Laboratory data

composition & method & melting point [°C] \\
\hline
Sn3P4S13 (orthorhombic, congruent) & experiment & 465 \\
Rb3ScCl6 & experiment & 820 \\
WF6 & experiment & 1.9 \\
Tm & experiment & 1550 \\
Si (diamond) & experiment & 1412 \\
TiO2 (tetragonal) & experiment & 1900 \\
SiCl4 & experiment & -70.3 \\
IrF5 & experiment & 104 \\
Au & experiment & 1063 \\
SnSe2 & experiment & 625 \\
K2CrO4 (hexagonal) & experiment & 984 \\
UO2 (face-centered cubic) & experiment & 2800 \\
PrCl3(H2O)7 (melts in its own water of crystallisation) & experiment & 111 \\
K2S(H2O)5 & experiment & 60 \\
PoBr4 (in bromine vapour) & experiment & 330 \\
SeCl4 (sublimes at about 196 C) & experiment & 305 \\